Laboratory data

- Tm2O3 (for Tm, 80 to 980 K): effective paramagnetic moment (measured) 7.56 μB
- Fe2O3 (α, for Fe): effective paramagnetic moment (measured) 6.4 μB